Measured properties

composition & method & Young's modulus [GPa] \\
\hline
Ag (polycrystal, polycrystalline average) & experiment & 80 \\
Zn (along c) & experiment & 37.5 \\
Pd (along [100]) & experiment & 65 \\
Al2O3 (dynamic, at 200 kHz, 298 K) & experiment & 436 \\
ZnS (multispectral grade, hot isostatically pressed) & experiment & 88.3 \\
TiN (film, indentation modulus of film on substrate) & experiment & 273 \\
Cd (hcp) & experiment & 50 \\
LaCoO3 (ceramic) & experiment & 83 \\
NbC0.964 (ceramic, hot-pressed, 8% porosity, adjusted to zero porosity, 298 K) & experiment & 490 \\
Cu (derived from tabulated single-crystal compliances, along [111]) & experiment & 191 \\
SrF2 (298 K) & experiment & 88 \\
Si3N4 (ceramic, sintered tool ceramic) & experiment & 310 \\
Al2O3 (sapphire, approximate) & experiment & 450 \\
SiC (ceramic, pressureless sintered, density 3.1 g/cm3) & experiment & 395 \\
B4C (ceramic, rhombohedral, hot pressed) & experiment & 450 \\
Si3N4 (ceramic, sintered) & experiment & 304 \\
Al2O3 (along [0001]) & experiment & 480 \\
Fe78Mo2B20 (amorphous) & experiment & 144 \\
Mo (commercial wire, typical value) & experiment & 330 \\
Al (polycrystal, drawn rod) & experiment & 70.51 \\
BN (ceramic, hexagonal, hot-pressed, anisotropic, perpendicular direction, 573 K) & experiment & 23.9 \\
Al2O3 (film, PLD coating, amorphous matrix with 2-5 nm Al2O3 nanocrystals) & experiment & 195.3 \\
Pb & experiment & 15.1 \\
KCl (Fm-3m) & experiment & 22 \\